Measured properties

According to lab measurements, Cu0.91Fe0.09O (powder, monoclinic, crystallites about 37-40 nm) has a unit cell of a = 4.69 Å, b = 3.41 Å, c = 5.13 Å.

According to lab measurements, CrN (orthorhombic, antiferromagnetic state, below Néel temperature) has a unit cell of a = 5.757 Å, b = 2.964 Å, c = 4.134 Å.

In the laboratory, Cu2GeS3 (orthorhombic) shows a unit cell of a = 11.321 Å, b = 3.766 Å, c = 5.21 Å.

According to lab measurements, Na3UF8 (I4/mmm, tetragonal) has a unit cell of a = 5.47 Å, c = 10.94 Å.

In the laboratory, InN (P63mc, powder, wurtzite, low N vacancy content) shows a unit cell of a = 3.548 Å.

In the laboratory, Ca2B5O9(OH)(H2O) (tyretskite) shows a unit cell of a = 6.44 Å, b = 6.45 Å, c = 6.41 Å.

In the laboratory, Ca4Si2O10F2H6 (bultfonteinite) shows a unit cell of a = 10.992 Å, b = 8.185 Å, c = 5.671 Å.

In the laboratory, LiBiS2 (LiFeO2 structure) shows a unit cell of a = 5.603 Å.

According to lab measurements, CeVO4 (I41/amd, wakefieldite) has a unit cell of a = 7.354 Å, c = 6.488 Å.

In the laboratory, Nb (bcc) shows a unit cell of a = 3.294 Å.

In the laboratory, Cu2MnAl (Im-3m, bcc, disordered high-temperature phase) shows a unit cell of a = 2.97 Å.

According to lab measurements, CuCr2O4 (tetragonal distorted spinel) has a unit cell of a = 8.532 Å, c = 7.788 Å.

In the laboratory, ZnBr2 (R-3m, CdCl2 type) shows a unit cell of a = 3.92 Å, c = 18.73 Å.

According to lab measurements, Ce2O3 (P-3m1, A-type hexagonal, along c) has a unit cell of c = 6.057 Å.

In the laboratory, YFeO3 (orthorhombic perovskite, Pnma setting) shows a unit cell of a = 5.588 Å, b = 7.595 Å, c = 5.274 Å.

In the laboratory, Ca3Si4 (hexagonal, 300 K) shows a unit cell of a = 8.541 Å, c = 14.906 Å.

In the laboratory, Yb2GeSe4 (monoclinic) shows a unit cell of a = 6.644 Å, b = 8.39 Å, c = 6.84 Å.

In the laboratory, Rh2MnSb (tetragonal) shows a unit cell of a = 5.898 Å, c = 6.897 Å.

According to lab measurements, NH4NO3 (IV) has a unit cell of b = 5.436 Å.

According to lab measurements, Mn9Mg4Zn2As2Si2O17(OH)14 (R-3c, mcgovernite) has a unit cell of a = 8.22 Å, c = 205.5 Å.

According to lab measurements, K2Cr2O7 (triclinic cell) has a unit cell of a = 13.367 Å, b = 7.376 Å, c = 7.445 Å.

According to lab measurements, YbLu2Se4 (α, rhombohedral CaHo2Se4 type) has a unit cell of a = 4.03 Å, c = 20.47 Å.

In the laboratory, Rb2VOCl5 (Fm-3m, K2PtCl6 type) shows a unit cell of a = 9.85 Å.

According to lab measurements, VO2 (P42/mnm, rutile, high-temperature, 473 K) has a unit cell of a = 4.556 Å, c = 2.86 Å.

According to lab measurements, Cs4Ge2Se6 (monoclinic) has a unit cell of a = 14.228 Å, b = 7.406 Å, c = 10.311 Å.

According to lab measurements, SnO (PbO type) has a unit cell of a = 3.81 Å.

In the laboratory, (NH4)2SiF6 (P-3m1, bararite) shows a unit cell of a = 5.77 Å, c = 4.78 Å.

In the laboratory, Ba(Ca0.5Mo0.5)O3 (perovskite, (NH4)3FeF6 type) shows a unit cell of a = 8.355 Å.

In the laboratory, YbIn2S4 (hexagonal) shows a unit cell of a = 20.859 Å, c = 3.874 Å.

According to lab measurements, Pr2O2SO4 (powder, orthorhombic) has a unit cell of b = 4.118 Å.

In the laboratory, Co2N (orthorhombic) shows a unit cell of a = 2.853 Å, b = 4.606 Å, c = 4.344 Å.

According to lab measurements, Pr(Pr0.03Fe0.72Mo0.25)12 (I4/mmm, ThMn12 type) has a unit cell of a = 8.62 Å, c = 4.805 Å.